{"formula": "Mg (hcp)", "source": "measured", "Young's modulus [GPa]": 46}
{"formula": "Cu (polycrystal, commercial-purity copper C12300, 588.7 K)", "source": "measured", "Young's modulus [GPa]": 104}
{"formula": "Al23O27N5 (ceramic, spinel)", "source": "measured", "Young's modulus [GPa]": 323}
{"formula": "Si3N4 (amorphous, film, CVD)", "source": "measured", "Young's modulus [GPa]": 146}
{"formula": "SiC (ceramic, reaction sintered, 1073 K)", "source": "measured", "Young's modulus [GPa]": 365}
{"formula": "Al (approximate value)", "source": "measured", "Young's modulus [GPa]": 65}
{"formula": "NbC0.964 (ceramic, hot-pressed, 8% porosity, adjusted to zero porosity, 298 K)", "source": "measured", "Young's modulus [GPa]": 490}
{"formula": "C (graphene, approximate value, in the basal plane)", "source": "measured", "Young's modulus [GPa]": 1000}
{"formula": "RbBr (polycrystal, 298 K)", "source": "measured", "Young's modulus [GPa]": 17}
{"formula": "Al2O3 (whisker, along fibre axis)", "source": "measured", "Young's modulus [GPa]": 427}
{"formula": "Cu (polycrystal, rod, 291 K)", "source": "measured", "Young's modulus [GPa]": 123}
{"formula": "CaCO3 (calcite)", "source": "measured", "Young's modulus [GPa]": 84}
{"formula": "Al70.4Pd21.2Mn8.4 (quasicrystal)", "source": "measured", "Young's modulus [GPa]": 161}
{"formula": "Ge (p-type, 0.150 ohm m, along [111])", "source": "measured", "Young's modulus [GPa]": 155}
{"formula": "SiC (ceramic, beta, sintered with B and C, near full density)", "source": "measured", "Young's modulus [GPa]": 410}
{"formula": "SiO2 (amorphous, film, approximate, CVD without CH3)", "source": "measured", "Young's modulus [GPa]": 70}